Experiments find that Zn (hexagonal, 293 K) has a density of 7.18 g/cm³.

Experiments find that Sn (white tin (β, tetragonal)) has a density of 7.29 g/cm³.

Experiments find that Ba6Sn7S20 (monoclinic) has a density of 4.236 g/cm³.

Experiments find that GaSb (683 K) has a density of 5.637 g/cm³.

Experiment gives MgAl2O4 (theoretical (fully dense)) a density of 3.6 g/cm³.

Experiments find that Na3(PO3)3 has a density of 2.49 g/cm³.

Experiment gives SiB4 (rhombohedral) a density of 2.41 g/cm³.

Experiment gives Hg4OCl2 (eglestonite, given as specific gravity) a density of 8.33 g/cm³.

Experiment gives Cu2FeSnS4 (stannite, specific gravity, natural mineral, usually contains some Zn) a density of 4.4 g/cm³.

Experiment gives Pu (β) a density of 17.58 g/cm³.

Experiments find that Cu2CoGeSe4 (orthorhombic) has a density of 5.594 g/cm³.

Experiments find that Pb(IO3)2 has a density of 6.5 g/cm³.

Experiment gives I2 (specific gravity relative to water) a density of 4.93 g/cm³.

Experiments find that CaTiO3 (perovskite, specific gravity) has a density of 4.1 g/cm³.

Experiments find that TiC (Fm-3m, NaCl type, theoretical (fully dense)) has a density of 4.92 g/cm³.

Experiment gives (ZrO2)0.97(Y2O3)0.03 (ceramic, tetragonal) a density of 6.08 g/cm³.

Experiment gives UN (fcc) a density of 14.32 g/cm³.

Experiment gives Ca2Co(AsO4)2(H2O)2 (roselite, α) a density of 3.7 g/cm³.

Experiments find that ZnS (F-43m, sphalerite, from specific gravity) has a density of 4.05 g/cm³.

Experiments find that Mg1.84Fe0.16SiO4 (Pnma, forsterite, X-ray density, 293 K) has a density of 3.331 g/cm³.

Experiments find that Bi (bulk metal, given as specific gravity) has a density of 9.8 g/cm³.

Experiment gives Al (full density reference value, 298 K) a density of 2.7 g/cm³.

Experiments find that Mg (polycrystal, cast and hot-extruded, >99.9% purity) has a density of 1.738 g/cm³.

Experiments find that (UO2)3(AsO4)2(H2O)12 (troegerite) has a density of 3.55 g/cm³.

Experiments find that Ni (polycrystal, 99.6% Ni, 293 K) has a density of 8.9 g/cm³.

Experiment gives Mg (polycrystal, annealed) a density of 1.74 g/cm³.

Experiment gives PbFe2(VO4)2(OH)2 (P-1, mounanaite, from X-ray cell) a density of 4.89 g/cm³.

Experiment gives AlSCl (orthorhombic) a density of 1.87 g/cm³.

Experiments find that SnO2 (P42/mnm, cassiterite (rutile type), calculated from cell) has a density of 6.995 g/cm³.

Experiment gives (Sm0.5La0.5)2(Zr0.7Ce0.3)2O7 (ceramic, pyrochlore, theoretical density from XRD cell) a density of 6.3587 g/cm³.

Experiment gives Zn (273 K) a density of 7.19 g/cm³.

Experiments find that NbN (ε) has a density of 8.305 g/cm³.